Values from experiment

| compound | electron mobility [cm²/(V s)], experimental |
|---|---|
| Pb0.78Sn0.22Te (9e+19 carriers per cm³, n-type, Bi-doped, 5 mole % in mixture, Hall, 77 K) | 100 |
| Cu (Hall mobility, conductivity times Hall coefficient, Hall) | 32 |
| SnSe (orthorhombic distorted rock salt, 300 K) | 300 |
| Si (pure material, phonon-limited, 300 K) | 1500 |
| InP (polycrystal, undoped n-type, best value, carriers below 5e15 cm-3 in most of ingot, Hall, 77 K) | 63000 |
| GaN (film, 3.7e+16 carriers per cm³, n-type, Si-doped, OMVPE on 6H-SiC, carriers = donor concentration) | 342 |
| SiC (4H, maximum, 300 K) | 900 |
| C (Fd-3m, film, diamond, n-type, P-doped at 7e16 cm-3, highest reported, Hall) | 660 |
| Ge (very pure material, drift, 300 K) | 3900 |
| Ga0.47In0.53As (film, 2.6e+15 carriers per cm³, vapour-phase epitaxy, 77 K) | 33600 |
| AlAs (zincblende, drift, 300 K) | 294 |
| SiC (F-43m, 3C, 600 K) | 130 |
| InP (1e+17 carriers per cm³, doping level 1e17 cm-3) | 3000 |
| GaSb (6.3e+18 carriers per cm³, Te-doped, n-type, Hall, 300 K) | 1876 |
| GaP (F-43m, 1e+17 carriers per cm³, zincblende, 77 K) | 1200 |
| MgIn2O4 (film, 1.7e+20 carriers per cm³, degenerate n-type) | 15 |